Measured properties

Experiments find that AuTeTl (orthorhombic, 8 formula units per cell) has a unit cell of a = 9.015 Å, b = 8.912 Å, c = 7.868 Å.
Experiment gives InCl3 (AlCl3 type) a unit cell of a = 6.41 Å, b = 11.1 Å, c = 6.31 Å.
Experiment gives Cd (distorted hcp, 299 K) a unit cell of a = 2.979 Å, c = 5.618 Å.
Experiments find that Al2La (Fd-3m, C15 (Cu2Mg type)) has a unit cell of a = 8.18 Å.
Experiment gives CuN3 (I41/a) a unit cell of a = 8.653 Å, c = 5.594 Å.
Experiment gives Ca2Co(AsO4)2(H2O)2 (β-roselite) a unit cell of a = 5.89 Å, b = 7.69 Å, c = 5.56 Å.
Experiment gives TlAlF4 (I4/mcm, tI24, 473 K) a unit cell of a = 5.142 Å, c = 12.807 Å.
Experiments find that CoNH4(PO3)3 (orthorhombic) has a unit cell of a = 5.142 Å, b = 11.93 Å, c = 12.95 Å.
Experiment gives BaGa2 (P6/mmm, AlB2 type) a unit cell of a = 4.432 Å, c = 5.064 Å.
Experiment gives Ce4Ni2Ga17 (I4/mmm) a unit cell of a = 4.283 Å, c = 47.26 Å.
Experiments find that Ba((UO2)3(SeO3)2O2)(H2O)3 (guilleminite) has a unit cell of a = 7.084 Å, b = 7.293 Å, c = 16.881 Å.
Experiment gives KAl2Si3BO10(OH)2 (boromuscovite 2M1) a unit cell of a = 5.075 Å, b = 8.794 Å, c = 19.815 Å.
Experiment gives NdB9O13(OH)4(H2O) a unit cell of a = 9.881 Å, b = 16.7 Å, c = 7.719 Å.
Experiments find that Cr (Im-3m, α (bcc)) has a unit cell of a = 2.881 Å.
Experiments find that BaTi0.97Ge0.03O3 (P4mm, ceramic, tetragonal perovskite) has a unit cell of a = 3.995 Å, c = 4.035 Å.
Experiments find that Mn0.5Fe2.15O3.3F0.7 (Fd-3m, spinel) has a unit cell of a = 8.462 Å.
Experiments find that Na4Pb7 (cubic) has a unit cell of a = 4.883 Å.
Experiments find that Cu5Si2S7 (monoclinic) has a unit cell of a = 16.216 Å, b = 9.597 Å, c = 6.317 Å.
Experiment gives (NH4)2Nb(O2)Cl5 (Fm-3m, K2PtCl6 type) a unit cell of a = 9.9 Å.
Experiment gives TaSe2 (R3m, 6R) a unit cell of a = 3.46 Å.
Experiments find that Ga2S3 (P63mc, β, wurtzite, form of 550-600 C) has a unit cell of a = 3.68 Å, c = 6.02 Å.
Experiments find that Y2Ba3Cu5O11 (oxygen content 11-δ) has a unit cell of a = 3.82 Å, b = 3.868 Å, c = 18.93 Å.
Experiments find that Mg6MnO8 (ordered defect rock salt, cubic) has a unit cell of a = 8.381 Å.
Experiments find that Cr2N (powder, hexagonal) has a unit cell of a = 2.768 Å.